Laboratory data

BaSO4 (Pnma, barite) by measurement -> shear modulus 22 GPa
Zn (single-crystal modulus for specimen axis along the given direction, in the basal plane) by measurement -> shear modulus 49 GPa
Pr (P63/mmc, α-La type (dhcp)) by measurement -> shear modulus 13 GPa
Zn (low reliability) by measurement -> shear modulus 43 GPa
InAs by measurement -> shear modulus 28 GPa
Cd (293 K) by measurement -> shear modulus 24 GPa
Ho (hexagonal) by measurement -> shear modulus 26 GPa
BaTiO3 (ceramic, about 99% dense, 298 K) by measurement -> shear modulus 38 GPa
Au (film, 1 um sputtered film on silicon, from fit to SAW dispersion) by measurement -> shear modulus 29 GPa
GdAlO3 (perovskite, isotropic aggregate) by measurement -> shear modulus 120 GPa
NiFe2O4 (trevorite, spinel) by measurement -> shear modulus 71 GPa
HfC (ceramic, self-bonded sintered compact, 298 K) by measurement -> shear modulus 179 GPa
La (polycrystal, 300 K) by measurement -> shear modulus 14 GPa
PbS (Fm-3m, galena, 293 K) by measurement -> shear modulus 33 GPa
Nb (polycrystal, compact niobium, 870 K) by measurement -> shear modulus 39 GPa
NiO (trigonal, Hill average from single-crystal constants, 300 K) by measurement -> shear modulus 90 GPa
B4C (B4C type) by measurement -> shear modulus 184 GPa
K (bcc, torsion modulus about this axis, computed from single-crystal elastic constants, along [100]) by measurement -> shear modulus 1.9 GPa
FeAl2O4 (hercynite spinel) by measurement -> shear modulus 84 GPa
W (bcc) by measurement -> shear modulus 153 GPa
Cu (298 K) by measurement -> shear modulus 44 GPa
SiO2 (α-quartz, adiabatic, Hill average from single-crystal elastic constants, 293 K) by measurement -> shear modulus 44 GPa
Ti (hexagonal) by measurement -> shear modulus 44 GPa
EuPO4 (monazite) by measurement -> shear modulus 63 GPa
SiC (ceramic, sintered, 293 K) by measurement -> shear modulus 179 GPa
SiC (ceramic, α, sintered, 298 K) by measurement -> shear modulus 178 GPa
W (along [100]) by measurement -> shear modulus 152 GPa
Au by measurement -> shear modulus 26 GPa
Pd (averaged experimental value referred to 0 K, 0 K) by measurement -> shear modulus 51 GPa
Au (isotropic aggregate, 293 K) by measurement -> shear modulus 27 GPa
Mn0.801Ni0.199 (polycrystal, composition converted from 79Mn-21Ni wt%) by measurement -> shear modulus 36 GPa
CaMgSi2O6 (diopside, isotropic average, 298 K) by measurement -> shear modulus 67 GPa